Reported measurements

## Zr
Experimental results
elastic constant C12: 74 GPa

## CaO (600 K)
Experimental results
elastic constant C12: 58.44 GPa

## HoNi2B2C (I4/mmm, 77 K)
Experimental results
elastic constant C12: 165.3 GPa

## Al (adiabatic, 0 K)
Experimental results
elastic constant C12: 61.9 GPa